Values from experiment

Task: give the experimental result for Pr0.9Co4Sb10.2Sn1.8 (Im-3, filled skutterudite).
Answer: unit cell a = 9.073 Å